(LaS)1.20CrS2 (polycrystal, lattice part, in-plane direction of sintered sample, in the basal plane, 950 K) | measured | thermal conductivity 1.11 W/(m K)
MgO (150 K) | measured | thermal conductivity 135 W/(m K)
InP (F-43m, 500 K) | measured | thermal conductivity 33 W/(m K)
SiC (ceramic, 373 K) | measured | thermal conductivity 40.2 W/(m K)